Si (double acceptor, Zn 2-/1-, optical threshold, for Zn, 80 K) was studied experimentally, and its defect level below the conduction band equals 0.52 eV. As measured, C (Fd-3m, diamond, donor, for nitrogen aggregates, 300 K) is found to have a defect level below the conduction band of 4 eV. As measured, Si (donor, singly ionized charge state, for S pair) is found to have a defect level below the conduction band of 0.37 eV. As measured, Si (acceptor, for Fe-Au pair) is found to have a defect level below the conduction band of 0.35 eV. As measured, KCl (thermal ionization energy, for F center (Cl vacancy with one electron)) is found to have a defect level below the conduction band of 2.05 eV. As measured, Ge (substitutional, acceptor, 2-/3-, apparent activation energy, for Cr) is found to have a defect level below the conduction band of 0.364 eV. As measured, Si (donor, deeper level, shifts lower with prolonged anneal, for oxygen thermal donor) is found to have a defect level below the conduction band of 0.15 eV. As measured, GaN (donor, extended-defect behaviour, likely linked to dislocations, for N vacancy) is found to have a defect level below the conduction band of 0.19 eV. GaAs (deep donor, n-type LEC crystal, for EL2 defect (As antisite complex)) was studied experimentally, and its defect level below the conduction band equals 0.79 eV. SiC (P63mc, 6H, acceptor, V4+/V3+, V3 level, for V) was studied experimentally, and its defect level below the conduction band equals 0.7 eV. Si (for O interstitial-B interstitial pair) was studied experimentally, and its defect level below the conduction band equals 0.27 eV. Bi12SiO20 (level when occupied by an electron; assignment from absorption shoulder, for Si vacancy, 298 K) was studied experimentally, and its defect level below the conduction band equals 2.6 eV.